Experimental results

Experiment gives NaCa2(SiO3)3H (pectolite, printed as specific gravity) a density of 2.9 g/cm³. Experiment gives NaH2PO4(H2O) (printed as relative density) a density of 2.04 g/cm³. Experiment gives USi2 (β, hexagonal, X-ray density) a density of 9.25 g/cm³. Experiment gives Fe2(OH)2(SO4)2(H2O)7 (P-1, hohmannite) a density of 2.2 g/cm³.